Bi2Ti4O11 is a wide-gap material. Its gap is 3.24 eV. Another example is K2La2Ti3O10, with a gap of 3.6 eV.